Experimental results

Task: give the experimental result for P (red, insulator to metallic state).
Answer: transition pressure 40 kbar

Q: What transition pressure has been measured for MnSiO3 (rhodonite, to pyroxmangite structure, approximate equilibrium boundary, 1073 K)?
A: 30 kbar.

Task: give the experimental result for CoSiO3 (pyroxene, decomposes to Co2SiO4 spinel + SiO2 rutile-type, approximate, 1173 K).
Answer: transition pressure 125 kbar

Q: What transition pressure has been measured for Yb (Im-3m, bcc, to hcp, approximate)?
A: 300 kbar.

Q: What transition pressure has been measured for Ho (P63/mmc, A3 (hcp), to Sm type)?
A: 85 kbar.

Task: give the experimental result for CaCO3 (R-3c, calcite, to CaCO3 II, metastable transition, 298 K).
Answer: transition pressure 15 kbar

Q: What transition pressure has been measured for Fe (α, to hcp, under shock compression)?
A: 130 kbar.

Task: give the experimental result for HgI2 (red tetragonal, to a yellow high-pressure form, approximate value).
Answer: transition pressure 10 kbar